Researchers measured Al4SiO8 (at 486.1 nm, mullite, least principal value) and found that its refractive index is 1.7.

Researchers measured Ca5(PO4)3F (at 589 nm, fluorapatite, in the basal plane) and found that its refractive index is 1.6.

When CdSe (at 10000 nm, hexagonal, along c, 298 K) is measured, the refractive index is 2.5.

When GeS3 (amorphous, at 589 nm) is measured, the refractive index is 2.1.

Researchers measured Sr10(PO4)6(CO3) (at 589 nm, hexagonal, along c) and found that its refractive index is 1.6.

Researchers measured CsI (at 560 nm, Tl-doped) and found that its refractive index is 1.8.

Researchers measured (NH4)5La(SO4)4 (least principal value) and found that its refractive index is 1.6.

Researchers measured ZnS (at 4000 nm, Irtran-2 optical material, 298 K) and found that its refractive index is 2.2.

When MgSO4(H2O)7 (at 589 nm, epsomite) is measured, the refractive index is 1.4.

When Li2B4O7 (I41cd, at 589 nm, diomignite, synthetic, along c) is measured, the refractive index is 1.6.

Researchers measured MgAl2O4 (Fd-3m, at 589 nm, spinel) and found that its refractive index is 1.7.

When NaCaB5O6(OH)6(H2O)5 (at 589 nm, ulexite, single value) is measured, the refractive index is 1.5.

Researchers measured Fe3(PO4)2(OH)2(H2O)6 (at 589 nm, ferrostrunzite, middle principal value) and found that its refractive index is 1.7.

Researchers measured PbF2 (film, at 1545 nm) and found that its refractive index is 1.7.

When NH4H2PO4 (at 546 nm, in the basal plane, 298 K) is measured, the refractive index is 1.5.

Researchers measured Tl2Mn(SO4)2(H2O)6 (P21/c, at 589.3 nm, schönite type, greatest principal value, 298 K) and found that its refractive index is 1.6.